Reported measurements

Experiments find that LiNbO3 (at 404.63 nm, grown from congruent melt, Li/Nb = 0.946, in the basal plane, 297.5 K) has a refractive index of 2.4317.